Values from experiment

formula & method & refractive index \\
\hline
MnSO4(H2O)7 (P21/c, at 589 nm, mallardite, middle principal value) & experiment & 1.465 \\
Mg3Si2O5(OH)4 (C2/m, at 589 nm, clino-chrysotile, least principal value) & experiment & 1.569 \\
Sr2AlCO3F5 (at 589 nm, stenonite, greatest principal value) & experiment & 1.538 \\
AlO(OH) (at 589 nm, boehmite, greatest principal value) & experiment & 1.651 \\
K3Li2Nb5O15 (at 633 nm, 4mm, in the basal plane) & experiment & 2.277 \\
CaSiO3 (at 589 nm, wollastonite, average for natural mineral, middle principal value) & experiment & 1.639 \\
TeO2 (mean index) & experiment & 2.325 \\
Se (at 410 nm, in the basal plane) & experiment & 3.2483 \\
Ca3(PO4)2 (R-3c, at 589 nm, trigonal, in the basal plane) & experiment & 1.625 \\
GaP (at 545 nm, average of ten prisms, undoped to 1e18 cm-3 doped, 297.65 K) & experiment & 3.4522 \\
Ba2NaNb5O15 (at 633 nm, orthorhombic tungsten bronze, n_x, greatest principal value) & experiment & 2.326 \\
Fe2(OH)2(SO4)2(H2O)7 (at 589 nm, hohmannite, triclinic) & experiment & 1.643 \\
CaMgB6O6(OH)10(H2O)6 (at 589 nm, inderborite, greatest principal value) & experiment & 1.53 \\
TiO2 (film, at 650 nm, substrate at 250 C) & experiment & 2.29 \\
K3Li2Nb5O15 (film, at 632.8 nm, single-crystal film, RF sputtered) & experiment & 2.277 \\
PbCO3 (at 589 nm, orthorhombic, least principal value, 298 K) & experiment & 1.804 \\